Values from experiment

[measured] KH2PO4 (typical value, along c): refractive index = 1.47
[measured] GeO2 (amorphous, at 589 nm): refractive index = 1.607
[measured] GeTe (at 1500 nm, 298 K): refractive index = 5.5
[measured] GaAs (F-43m, at 590 nm, zinc blende, 300 K): refractive index = 3.9
[measured] ZnCO3 (R-3c, at 589 nm, smithsonite, along c, 298 K): refractive index = 1.618
[measured] LiF (at 2000 nm, 298 K): refractive index = 1.38
[measured] LiYF4 (at 1047 nm, Nd-doped laser crystal): refractive index = 1.45
[measured] Al(OH)3 (P21/c, at 589 nm, bayerite, average index): refractive index = 1.583
[measured] BaCa(CO3)2 (at 589 nm, paralstonite, in the basal plane): refractive index = 1.672
[measured] NaBePO4 (at 589 nm, beryllonite, single listed index): refractive index = 1.558
[measured] MnWO4 (at 589 nm, huebnerite, middle principal value): refractive index = 2.195
[measured] Au (film, at 582 nm): refractive index = 0.29
[measured] SiC (infrared): refractive index = 2.67
[measured] K2SO4 (at 589 nm, greatest principal value): refractive index = 1.498
[measured] Na0.8Ca0.2Al1.2Si2.8O8 (at 589 nm, plagioclase (oligoclase), natural, An20, least principal value): refractive index = 1.5388
[measured] ZnS (ceramic, at 5000 nm, hot pressed, 298 K): refractive index = 2.2447
[measured] K2Zn(CN)4 (blue light): refractive index = 1.4195
[measured] P2O5 (amorphous, at 546.1 nm): refractive index = 1.493
[measured] CaTiOSiO4 (at 589 nm, titanite, natural, 0.40% Fe2O3, 0.27% Al2O3, greatest principal value): refractive index = 2.092
[measured] Ag (film, at 1938 nm): refractive index = 0.24
[measured] ZrO2 (at 760 nm): refractive index = 2.14
[measured] CdTe (film): refractive index = 2.69
[measured] MgAlBO4 (at 589 nm, sinhalite, natural, Sri Lanka, greatest principal value): refractive index = 1.706
[measured] BaS (at 589 nm): refractive index = 2.15
[measured] Na6CO3(SO4)2 (at 589 nm, burkeite, greatest principal value): refractive index = 1.492
[measured] SiO2 (at 546 nm, quartz, in the basal plane, 85 K): refractive index = 1.5477
[measured] GaSb (at 1000 nm): refractive index = 4.12
[measured] Si (Fd-3m, diamond, 298 K): refractive index = 3.4
[measured] Mg3SiO4F2 (Pnma, at 589 nm, norbergite, natural mineral, some OH replacing F, greatest principal value): refractive index = 1.59
[measured] LuAlO3 (Ce-doped): refractive index = 1.94
[measured] AlPO4(H2O)2 (P21/c, at 589 nm, metavariscite, middle principal value): refractive index = 1.558
[measured] C (Fd-3m, at 500 nm, diamond): refractive index = 2.4299